Measured properties

formula	hyperfine field (experimental) [kOe]
Sm3Fe5O12 (garnet, octahedral site, for Fe, 303 K)	494
Fe2.82O4 (spinel, octahedral B-site Fe3+, for Fe, 298 K)	502
Fe2F5(H2O)2 (Fe3+ site, for Fe, 20 K)	460
Yb3Fe5O12 (garnet, tetrahedral site, for Fe, 303 K)	385
NpAl2 (for Np)	3150